{"formula": "Cr23C6 (293 K)", "source": "experimental", "thermal conductivity [W/(m K)]": 19.7}
{"formula": "ThC2 (α)", "source": "experimental", "thermal conductivity [W/(m K)]": 23.9}
{"formula": "Pt (800 K)", "source": "experimental", "thermal conductivity [W/(m K)]": 76}
{"formula": "AgCl (373 K)", "source": "experimental", "thermal conductivity [W/(m K)]": 1.1}
{"formula": "Mg2Al4Si5O18 (ceramic, cordierite, approximate typical value)", "source": "experimental", "thermal conductivity [W/(m K)]": 4}
{"formula": "Fe2O3 (R-3c, hematite, in the basal plane, 298 K)", "source": "experimental", "thermal conductivity [W/(m K)]": 14.7}
{"formula": "Si3N4 (bulk)", "source": "experimental", "thermal conductivity [W/(m K)]": 28}
{"formula": "C (amorphous, 300 K)", "source": "experimental", "thermal conductivity [W/(m K)]": 1.43}
{"formula": "BeO (ceramic, density 2.8 g/cm3, 2073 K)", "source": "experimental", "thermal conductivity [W/(m K)]": 15}
{"formula": "Ni (99.9% pure, 673 K)", "source": "experimental", "thermal conductivity [W/(m K)]": 58.9}
{"formula": "Pb (373 K)", "source": "experimental", "thermal conductivity [W/(m K)]": 34.3}
{"formula": "K2Ca2Mg(SO4)4(H2O)2 (polycrystal, polyhalite, 298 K)", "source": "experimental", "thermal conductivity [W/(m K)]": 1.5}
{"formula": "SiO2 (amorphous, silica glass, 500 K)", "source": "experimental", "thermal conductivity [W/(m K)]": 1.64}
{"formula": "Ni (273 K)", "source": "experimental", "thermal conductivity [W/(m K)]": 93.04}
{"formula": "B (polycrystal, 200 K)", "source": "experimental", "thermal conductivity [W/(m K)]": 52.5}
{"formula": "TiC (ceramic, specific gravity 4.5, 293 K)", "source": "experimental", "thermal conductivity [W/(m K)]": 29}
{"formula": "Sn (473 K)", "source": "experimental", "thermal conductivity [W/(m K)]": 60.7}
{"formula": "Nb (1873 K)", "source": "experimental", "thermal conductivity [W/(m K)]": 84}
{"formula": "Ni0.78Cr0.22 (573 K)", "source": "experimental", "thermal conductivity [W/(m K)]": 17}
{"formula": "Ni (1200 K)", "source": "experimental", "thermal conductivity [W/(m K)]": 76.2}
{"formula": "Cu (300 K)", "source": "experimental", "thermal conductivity [W/(m K)]": 386.4}
{"formula": "ZnO (approximate, sol-gel sample, 773 K)", "source": "experimental", "thermal conductivity [W/(m K)]": 9.8}
{"formula": "Al (99.75% pure, 473 K)", "source": "experimental", "thermal conductivity [W/(m K)]": 229.11}
{"formula": "BaB6 (293 K)", "source": "experimental", "thermal conductivity [W/(m K)]": 36.4}